Measured properties

When Li4GeO4 (orthorhombic, Bmmb setting, Z = 4) is measured, the unit cell is a = 7.76 Å, b = 6.05 Å, c = 7.36 Å.

Researchers measured K4Ni(NO2)6 (cubic) and found that its unit cell is a = 10.49 Å.

When CaTa4O11 (calciotantite) is measured, the unit cell is a = 6.23 Å, c = 12.22 Å.

When Cu10Bi12S23 (cuprobismutite) is measured, the unit cell is a = 17.628 Å, b = 3.911 Å, c = 15.19 Å.

Researchers measured SrMn3P4O14 (powder, 4 K) and found that its unit cell is a = 7.661 Å, b = 7.784 Å, c = 9.638 Å.

Researchers measured (Mg5Al)(Si3Al)O10(OH)8 (powder, clinochlore, monoclinic IIb-2) and found that its unit cell is a = 5.32 Å, b = 9.215 Å, c = 14.393 Å.

Researchers measured LiClO4(H2O)3 (P63mc) and found that its unit cell is a = 7.719 Å, c = 5.453 Å.

When CoFe2O4 (Fd-3m, powder, spinel, fine-grained, crystallites about 60 nm) is measured, the unit cell is a = 8.391 Å.

When CrS1.17 (film, hexagonal) is measured, the unit cell is a = 12 Å, c = 11.52 Å.

Researchers measured BN (r-BN) and found that its unit cell is a = 2.504 Å, c = 10.01 Å.

Researchers measured Nd5Co19B6 (P6/mmm, 298 K) and found that its unit cell is c = 16.652 Å.

When Fe3O4 (magnetite) is measured, the unit cell is a = 8.37 Å.

Researchers measured Ru2Sn3 (chimney-ladder, tP20) and found that its unit cell is a = 6.172 Å, c = 9.915 Å.

Researchers measured Sr4Ho6(SiO4)6(OH)2 (P63/m, apatite) and found that its unit cell is a = 9.42 Å, c = 6.91 Å.

When Zn61.9Mg24.1Er13.9 ((Zn,Mg)5RE type, hexagonal) is measured, the unit cell is a = 8.908 Å, c = 9.269 Å.

When TmTiO3 (powder, orthorhombic, Pbnm, 298 K) is measured, the unit cell is a = 5.293 Å, b = 5.648 Å, c = 7.586 Å.

Researchers measured CuScSi (TiNiSi type) and found that its unit cell is a = 6.566 Å, b = 3.976 Å, c = 7.224 Å.

Researchers measured Ni58.0P3.6Sn38.4 (P63/mmc, Ni3Sn2 HT, InNi2 type, composition from microprobe) and found that its unit cell is a = 4.064 Å, c = 5.161 Å.

Researchers measured La (Fm-3m, β, fcc, 773 K) and found that its unit cell is a = 5.303 Å.

Researchers measured LuBO3 (vaterite type, orthorhombic cell, possibly hexagonal) and found that its unit cell is a = 3.725 Å, b = 6.452 Å, c = 8.71 Å.

When Hg(NH3)2Cl2 (cubic) is measured, the unit cell is a = 4.07 Å.

Researchers measured CsB3O5 and found that its unit cell is a = 6.213 Å, b = 8.521 Å, c = 9.17 Å.

When Zn3TeMo6O24(H2O)20 is measured, the unit cell is a = 17.68 Å, c = 19.55 Å.

Researchers measured Pd2HfIn (Fm-3m, polycrystal, L2_1 Heusler) and found that its unit cell is a = 6.53 Å.